BP
Band gap: 2.0 eV

B2O3
Band gap: 9.0 eV

B6P
Band gap: 3.3 eV

SrB6
Band gap: 1.0 eV

Ga4B2O9
Band gap: 4.46 eV

TaB2
Band gap: 0 eV